Q: What refractive index has been measured for SiO2 (quartz, in the basal plane)?
A: 1.5.

Q: What refractive index has been measured for LiNaSiO3 (at 589 nm, least principal value)?
A: 1.6.

Task: give the experimental result for Y2O3 (film, sputtered polycrystalline film).
Answer: refractive index 1.9

Task: give the experimental result for CeFCO3 (bastnaesite).
Answer: refractive index 1.7

Task: give the experimental result for ZnMn2O4 (at 589 nm, hetaerolite, in the basal plane).
Answer: refractive index 2.4

Task: give the experimental result for Al2O3 (calcined alumina, at least 99.1% pure).
Answer: refractive index 1.8

Task: give the experimental result for CaZn2(PO4)2(H2O)2 (at 589 nm, middle principal value).
Answer: refractive index 1.6

Task: give the experimental result for Si3N4 (amorphous, at 700 nm).
Answer: refractive index 2

Task: give the experimental result for ZrO2 (film, at 589.29 nm).
Answer: refractive index 2.2

Task: give the experimental result for MgF2 (at 589 nm, sellaite, natural mineral, along c).
Answer: refractive index 1.4

Q: What refractive index has been measured for CaSO4 (at 589 nm, anhydrite, anisotropic crystal)?
A: 1.6.

Q: What refractive index has been measured for Na2HPO4 (at 589 nm, greatest principal value)?
A: 1.5.